Measured properties

composition, source, formation enthalpy [kJ/mol]
"CaCO3 (α, 298 K)", measured, -1208
KNO2 (298 K), measured, -369.8
Hg2(N3)2 (298 K), measured, 594.1
YBa2Cu3O6.93 (298 K), measured, -2713
"AlPO4 (berlinite, 298 K)", measured, -1733.9
"NH4N3 (solid, 298.15 K)", measured, 115
"Ba3(PO4)2 (amorphous, 298 K)", measured, -4092
KCr(SO4)2(H2O)12 (cubic), measured, -5784
NiO (298 K), measured, -242.3
"Na2Al2Si3O10(H2O)2 (natrolite, 298 K)", measured, -5732.7
"MgTe (P63mc, wurtzite, 298 K)", measured, -209.3
NbNi3 (δ), measured, -130